Values from experiment

Researchers measured Yb (Im-3m, β, bcc, 1071 K) and found that its unit cell is a = 4.45 Å.

Researchers measured C (Fd-3m, diamond, boron-doped, about 2-3% B, with vacancies, approximate, 293 K) and found that its unit cell is a = 3.578 Å.

Researchers measured CaSi (B33) and found that its unit cell is a = 4.545 Å, b = 10.728 Å, c = 3.89 Å.

When Li0.78CoO2 (R-3m) is measured, the unit cell is a = 2.812 Å, c = 14.25 Å.

When Ge (P43212, st12) is measured, the unit cell is a = 5.93 Å, c = 6.98 Å.

When In2Te3 (F-43m, sphalerite, high-temperature form, 298 K) is measured, the unit cell is a = 6.173 Å.

Researchers measured TmIr4B4 (P42/nmc, CeCo4B4 type) and found that its unit cell is a = 5.404 Å, c = 7.281 Å.

When CoAl2O4 (Fd-3m, spinel, 8% Co on B site) is measured, the unit cell is a = 8.108 Å.

Researchers measured W2Zr (Fd-3m, MgCu2 type) and found that its unit cell is a = 7.62 Å.

Researchers measured Pb3MgNb2O9 (cubic perovskite) and found that its unit cell is a = 4.053 Å.

Researchers measured Ca5(PO4)3Cl (P63/m, chlorapatite, hexagonal) and found that its unit cell is a = 9.634 Å, c = 6.778 Å.

When Ni0.2Mg0.8Fe2O4 (Fd-3m, ceramic, spinel, quenched from 1570 K) is measured, the unit cell is a = 8.368 Å.

When Al(NO3)3(H2O)9 (monoclinic) is measured, the unit cell is c = 10.907 Å.

When (PbS)1.12VS2 (monoclinic misfit layer, PbS sublattice) is measured, the unit cell is c = 23.896 Å.

Researchers measured Mg2SiO4 (Fd-3m, spinel) and found that its unit cell is a = 8.085 Å.

When Ca6BN5 (orthorhombic) is measured, the unit cell is a = 8.21 Å, b = 9.217 Å, c = 10.567 Å.

When K8Ge44 (Pm-3n, powder, type I clathrate) is measured, the unit cell is a = 10.667 Å.

Researchers measured K2ZrSi3O9 (P63/m, wadeite) and found that its unit cell is a = 6.89 Å, c = 10.17 Å.

Researchers measured NbC0.875 (298 K) and found that its unit cell is a = 4.445 Å.

When Ga9S8Cl11 (monoclinic) is measured, the unit cell is a = 17.74 Å, b = 58.9 Å, c = 18.92 Å.

When FeAsS (arsenopyrite, pseudo-orthorhombic cell) is measured, the unit cell is a = 9.568 Å, b = 5.675 Å, c = 6.433 Å.

When PBr3 is measured, the unit cell is a = 8.014 Å, b = 10.026 Å, c = 6.444 Å.

When Y0.6Lu0.4Ba2Cu3O7 (ceramic, oxygen content 7-delta, 298 K) is measured, the unit cell is a = 3.813 Å, b = 3.881 Å, c = 11.678 Å.

When Ca (Im-3m, bcc, high-temperature allotrope) is measured, the unit cell is a = 4.48 Å.

When Fe2TiO5 (pseudobrookite) is measured, the unit cell is a = 9.767 Å, b = 9.947 Å, c = 3.717 Å.

Researchers measured TlBa2Ca3Cu4O11 and found that its unit cell is a = 3.85 Å, c = 19.1 Å.

Researchers measured Ba2In1.9Ti0.1O5.05 (brownmillerite) and found that its unit cell is a = 6.053 Å, b = 16.829 Å, c = 5.962 Å.

Researchers measured SrCl2(H2O)2 (monoclinic) and found that its unit cell is a = 11.688 Å, b = 6.405 Å, c = 6.696 Å.

Researchers measured ZnTe (F-43m, sphalerite) and found that its unit cell is a = 6.089 Å.

Researchers measured Sn4Sb5 (P-3m1, Pb2Bi2Se5 type) and found that its unit cell is a = 4.32 Å, c = 15.75 Å.

When HgGa2S4 (chalcopyrite type) is measured, the unit cell is a = 5.511 Å.

Researchers measured Ni53Mn25Ga22 (I4/mmm, powder, tetragonal, 473 K) and found that its unit cell is a = 3.916 Å, c = 6.45 Å.